Laboratory data

- Fe86.9Ga9.9Ge3.2 (slow cooled from 1000 C): saturation magnetisation (experimental) 1.79 T
- Fe81Co9Zr10 (amorphous, 298 K): saturation magnetisation (experimental) 1.16 T
- Co: saturation magnetisation (experimental) 1.791 T
- Eu1.2Lu1.8Fe4.5Ga0.5O12 (film, garnet, epitaxial film, 298 K): saturation magnetisation (experimental) 0.0769 T
- Y1.8Eu0.2Gd0.5Tb0.5Al0.6Fe4.4O12 (Ia-3d, garnet): saturation magnetisation (experimental) 0.045 T
- Mn2Ga (I4/mmm, film, D0_22, on MgO (001), grown at 350 C, 300 K): saturation magnetisation (experimental) 0.591 T
- Fe (0 K): saturation magnetisation (experimental) 2.195 T
- Y0.76Gd0.76Yb0.68Bi0.8Fe3.9Al1.1O12 (film, garnet, approximate value): saturation magnetisation (experimental) 0.0427 T
- Co2FeAl (film, approximate value): saturation magnetisation (experimental) 1.257 T